Task: give the experimental result for NaBr (band gap or two-photon absorption threshold).
Answer: optical gap 7.7 eV

Task: give the experimental result for CoGa2O4 (spinel, optical absorption).
Answer: optical gap 3.55 eV

Task: give the experimental result for SiC (F-43m, 3C, 300 K).
Answer: optical gap 2.3 eV

Task: give the experimental result for YBa2Cu3O6 (film, single-crystal epitaxial film, charge-transfer gap, E perpendicular to c, optical transmittance, in the basal plane, 298 K).
Answer: optical gap 1.5 eV

Q: What optical gap has been measured for Nb2O5 (amorphous, film, mobility gap, anodic film heat-treated in air, photocurrent spectroscopy)?
A: 3.3 eV.

Q: What optical gap has been measured for SnO2 (amorphous, film, conductive film, high carrier concentration)?
A: 3.65 eV.

Task: give the experimental result for CdTe (amorphous, film, direct, 570 A thick evaporated film, optical transmission).
Answer: optical gap 1.58 eV

Task: give the experimental result for ZnS (film, Mn-doped, direct, mixed zincblende-wurtzite, deposited at 350 C, Tauc plot).
Answer: optical gap 3.47 eV